formula, source, linear thermal expansion coefficient [10⁻⁶/K]
"TiC (Fm-3m, NaCl type, 298 to 1273 K)", lab-measured, 7.8